Measured properties

| formula | core-level binding energy [eV], experimental |
|---|---|
| Li4GeS4 (powder, S 2p1/2, non-bridging sulfur, for S) | 162 |